Reported measurements

Experiments find that CoZn13 (CoZn13 type) has a unit cell of a = 13.31 Å, b = 7.54 Å, c = 4.99 Å.

Experiments find that Np (orthorhombic, 298 K) has a unit cell of a = 6.66 Å, b = 4.72 Å, c = 4.87 Å.

Experiment gives CrSi2 (hexagonal) a unit cell of a = 4.431 Å, c = 6.371 Å.

Experiments find that TbBi (Fm-3m, NaCl type) has a unit cell of a = 6.28 Å.

Experiments find that CeMg3 (Fm-3m, DO3 type) has a unit cell of a = 7.444 Å.

Experiments find that Na2KAl3(AsO4)4 (ozerovaite, orthorhombic) has a unit cell of a = 10.615 Å, b = 20.937 Å, c = 6.393 Å.

Experiments find that Ni3Sn2 (P63/mmc, NiAs type (B8), partially filled, saturated with Ni) has a unit cell of a = 4.145 Å, c = 5.213 Å.

Experiments find that Eu0.05Ta0.15W0.85O3 (orthorhombic perovskite) has a unit cell of a = 5.313 Å, b = 5.378 Å, c = 3.78 Å.

Experiments find that (NH4)7Ce2(OH)Mo14O48(H2O)18 (triclinic, crystal kept in mother liquor) has a unit cell of a = 20.13 Å, b = 30.15 Å, c = 17.28 Å.

Experiments find that Zr (Im-3m, β, bcc, high-temperature phase) has a unit cell of a = 3.61 Å.

Experiments find that Sm2O3 (Ia-3, D5_3 (bixbyite type)) has a unit cell of a = 10.87 Å.

Experiment gives Sm0.9Pr0.1Fe1.6Mn0.4 a unit cell of a = 7.456 Å.

Experiment gives PbBi2S4 (galenobismutite, zero-pressure value from equation-of-state fit) a unit cell of a = 11.791 Å, b = 14.54 Å, c = 4.076 Å.

Experiment gives Gd(Co0.84Mo0.16)12 (I4/mmm, ThMn12 type) a unit cell of a = 8.445 Å, c = 4.74 Å.

Experiment gives Ba(Er0.5Ta0.5)O3 ((NH4)3FeF6 type ordered perovskite) a unit cell of a = 8.423 Å.

Experiment gives ZnGa2S4 (tetragonal) a unit cell of a = 5.297 Å.